Co(NH3)6Cl3 (298 K) by measurement -> heat capacity 76.6 cal/(mol K)
Be by measurement -> heat capacity 3.71 cal/(mol K)
MgF2 (298.15 K) by measurement -> heat capacity 14.63 cal/(mol K)
W (body-centered cubic) by measurement -> heat capacity 5.84 cal/(mol K)